Be2SiO4 (R-3, phenacite, 298 K) | measured | elastic constant C11 342 GPa
Ag0.961Al0.039 (294 K) | measured | elastic constant C11 124 GPa
KI (298 K) | measured | elastic constant C11 27 GPa
NH4Al(SeO4)2(H2O)12 (alum) | measured | elastic constant C11 24 GPa
GaN (P63mc, wurtzite) | measured | elastic constant C11 391 GPa
KH2PO4 (tetragonal) | measured | elastic constant C11 71 GPa
MgO (periclase, 80 K) | measured | elastic constant C11 299 GPa
Th (Fm-3m, α, fcc, 80 K) | measured | elastic constant C11 80 GPa